Reported measurements

[measured] Tl2CdNi(NO2)6: unit cell = a = 10.37 Å
[measured] Fe23B3C3 (Fm-3m, Cr23C6 type): unit cell = a = 10.594 Å
[measured] Ni3TeO6 (ilmenite type): unit cell = a = 5.106 Å, c = 13.765 Å
[measured] BaSiO3 (orthorhombic): unit cell = a = 4.583 Å
[measured] CeCoIn5 (tetragonal): unit cell = a = 4.613 Å, c = 7.551 Å
[measured] Ag2.14Pb1.66Mn0.50Sb6.16S12 (uchucchacuaite, orthorhombic): unit cell = a = 12.91 Å, b = 19.27 Å, c = 4.21 Å
[measured] Pb2Sr2Y0.75Ca0.25Cu3O8 (P4/mmm): unit cell = a = 3.813 Å, c = 15.76 Å
[measured] HfCo2 (Fd-3m, MgCu2 type): unit cell = a = 6.908 Å
[measured] HoCoO3 (orthorhombic): unit cell = a = 5.157 Å, b = 5.429 Å, c = 7.397 Å
[measured] Ba5Ga2Ge3Te12 (monoclinic): unit cell = a = 13.654 Å, b = 9.671 Å, c = 23.113 Å
[measured] Zn0.8Mn0.2S (F-43m, zincblende, precipitated from solution, Zn-rich limit composition): unit cell = a = 5.453 Å
[measured] K0.455Na0.545NbO3 (powder, orthorhombic): unit cell = a = 5.627 Å, b = 3.939 Å, c = 5.67 Å
[measured] Pb(Sc0.5Ta0.5)O3: unit cell = a = 4.072 Å
[measured] Cr0.775Mn0.225Si2 (P6222, CrSi2 type, solubility limit, 298 K): unit cell = a = 4.412 Å, c = 6.345 Å
[measured] Al2Mg0.5Gd0.5 (P63/mmc): unit cell = c = 17.77 Å
[measured] Sm (R-3m, Sm type, rhombohedral, hexagonal axes, 298 K): unit cell = a = 3.626 Å, c = 26.18 Å
[measured] KYF4 (P31): unit cell = a = 14.06 Å, c = 10.103 Å
[measured] Cs2ZnSn3S8 (α, monoclinic): unit cell = a = 7.529 Å, b = 17.688 Å, c = 12.477 Å
[measured] Al70Co15Ni10Tb5 (pentagonal quasicrystal, period along fivefold axis, rapidly solidified): unit cell = c = 4 Å
[measured] TiC0.95 (cF8): unit cell = a = 4.33 Å
[measured] TmPdGa2 (MgCuAl2 type): unit cell = a = 4.354 Å, b = 9.979 Å, c = 6.574 Å
[measured] Tl4S3 (monoclinic): unit cell = a = 7.972 Å, b = 7.757 Å, c = 13.03 Å
[measured] NaCl (rock salt): unit cell = a = 5.64 Å
[measured] Eu2O3 (B-type, monoclinic): unit cell = a = 14.113 Å, b = 3.603 Å, c = 8.808 Å
[measured] Mg3(PO4)2 (powder, metastable lacunary olivine, monoclinic, P21/b setting, unique axis c): unit cell = a = 5.911 Å, b = 10.214 Å, c = 4.734 Å
[measured] ZnO (P63mc, film, wurtzite, doped with about 2.7 at.% Tb, sputtered, annealed at 600 C in Ar): unit cell = a = 3.23 Å
[measured] Na6Si2Te6 (monoclinic): unit cell = a = 8.786 Å, b = 12.78 Å, c = 8.864 Å
[measured] Ni(OH)2 (powder, β, battery-grade sample 1): unit cell = c = 4.607 Å
[measured] CuCl (F-43m, zincblende): unit cell = a = 5.417 Å
[measured] KAlSi3O8 (sanidine, 298 K): unit cell = a = 8.56 Å, b = 13.03 Å, c = 7.17 Å
[measured] CeMnO3 (orthorhombic): unit cell = a = 5.537 Å, b = 5.557 Å, c = 7.812 Å
[measured] MgAl2O4 (Fd-3m, spinel, heat-treated at 1300 C, inversion 0.37): unit cell = a = 8.084 Å